AmVO4 (I41/amd, ZrSiO4 type) by measurement -> unit cell a = 7.31 Å, c = 6.42 Å
CaSc2O4 (CaFe2O4 type) by measurement -> unit cell b = 11.2 Å, c = 3.16 Å
AuSb2 (Pa-3, C2 (pyrite type)) by measurement -> unit cell a = 6.65 Å
UCu2Si2 (I4/mmm, ThCr2Si2 type) by measurement -> unit cell a = 3.984 Å, c = 9.946 Å